Task: give the experimental result for Mg1.826Fe0.162SiO4 (olivine, isotropic average, 298 K).
Answer: shear modulus 78.7 GPa

Task: give the experimental result for NaCl (750 K).
Answer: shear modulus 10.8 GPa

Task: give the experimental result for Mg (angle as printed, along 90°).
Answer: shear modulus 16.76 GPa

Q: What shear modulus has been measured for Al (polycrystal, Hill average of single-crystal elastic constants, 298 K)?
A: 26.4 GPa.

Q: What shear modulus has been measured for Pb (298 K)?
A: 8.5 GPa.

Q: What shear modulus has been measured for Mg?
A: 19.3 GPa.

Q: What shear modulus has been measured for Nb?
A: 37.4 GPa.

Task: give the experimental result for Sr.
Answer: shear modulus 6.08 GPa

Task: give the experimental result for Al2SiO5 (Pnnm, andalusite, Reuss average of single-crystal stiffnesses).
Answer: shear modulus 97.7 GPa

Task: give the experimental result for CaMg(CO3)2 (R-3, dolomite).
Answer: shear modulus 51.6 GPa

Q: What shear modulus has been measured for Mg (P63/mmc, hcp, torsion modulus, in the basal plane)?
A: 16.67 GPa.

Q: What shear modulus has been measured for Au (along [100])?
A: 40.207 GPa.

Task: give the experimental result for Ca5(PO4)3F (fluorapatite).
Answer: shear modulus 46.6 GPa

Task: give the experimental result for GaN (hexagonal, Voigt average of measured single-crystal stiffnesses).
Answer: shear modulus 121 GPa

Task: give the experimental result for Al2SiO5 (Pnma, sillimanite, Voigt average of single-crystal stiffnesses).
Answer: shear modulus 95.1 GPa

Task: give the experimental result for Pt (pure, drawn).
Answer: shear modulus 64.2 GPa

Q: What shear modulus has been measured for K0.5Rb0.5Cl (Fm-3m, rock salt, Hill average from single-crystal constants, 300 K)?
A: 8.34 GPa.

Task: give the experimental result for Cu (isotropic aggregate, 293 K).
Answer: shear modulus 48.3 GPa

Q: What shear modulus has been measured for Au?
A: 26 GPa.

Q: What shear modulus has been measured for Al2O3 (ceramic, 99.9% purity)?
A: 155 GPa.

Q: What shear modulus has been measured for V (bcc)?
A: 46.4 GPa.

Task: give the experimental result for Mg (torsion modulus, rod axis along given direction, in the basal plane).
Answer: shear modulus 16.77 GPa

Task: give the experimental result for W (1873 K).
Answer: shear modulus 129 GPa

Task: give the experimental result for CoF2 (P42/mnm, rutile, Hill average from single-crystal elastic constants, 298 K).
Answer: shear modulus 39.22 GPa